Measured properties

- MoS2: cohesive energy (experimental) 5.13 eV per atom
- U (0 K): cohesive energy (experimental) 5.405 eV per atom
- Ag2O: cohesive energy (experimental) 2.92 eV per atom
- Sm (rhombohedral): cohesive energy (experimental) 2.14 eV per atom